- PbS (298 K): formation enthalpy (experimental) -100.5 kJ/mol
- Na2TiO3 (298 K): formation enthalpy (experimental) -1591.2 kJ/mol
- La2S3 (298 K): formation enthalpy (experimental) -1222.3 kJ/mol
- HgCl (298 K): formation enthalpy (experimental) -132.2 kJ/mol
- AlO(OH) (diaspore, 298 K): formation enthalpy (experimental) -992.3 kJ/mol
- GdI3 (hexagonal, 298 K): formation enthalpy (experimental) -594.1 kJ/mol
- PdTe (P63/mmc, kotulskite, 298.15 K): formation enthalpy (experimental) -37.7 kJ/mol
- Re2O7 (Pmma, 298 K): formation enthalpy (experimental) -1263.1 kJ/mol
- C (Fd-3m, diamond, relative to graphite, 298 K): formation enthalpy (experimental) 1.89 kJ/mol
- Li2SO4 (298 K): formation enthalpy (experimental) -1424 kJ/mol
- Co3O4 (cobalt spinel): formation enthalpy (experimental) -891 kJ/mol
- KSCN (298 K): formation enthalpy (experimental) -200.16 kJ/mol
- HgO (yellow, 298 K): formation enthalpy (experimental) -90.2 kJ/mol
- Co(OH)2 (pink, 298.15 K): formation enthalpy (experimental) -539.7 kJ/mol
- RbOH (orthorhombic, 298 K): formation enthalpy (experimental) -413 kJ/mol
- La2O3 (A-type hexagonal, 298 K): formation enthalpy (experimental) -1790 kJ/mol